It takes around 1.26 eV to lift an electron across the forbidden gap of La2PbSe4.

The valence and conduction bands of Sn2SbSe2I3 are separated by around 1.22 eV.